Reported measurements

| compound | unit cell, lab-measured |
|---|---|
| AgInSe2 (I-42d, chalcopyrite) | a = 6.104 Å |
| Ni3Ta (polycrystal, orthorhombic, phase within multiphase Ni-Al-Ta alloy, dissolves about 2-3 at.% Al) | b = 4.253 Å |
| BaF2 (cubic) | a = 6.196 Å |
| CoS (P63/mmc, NiAs type (B8)) | a = 3.39 Å, c = 5.19 Å |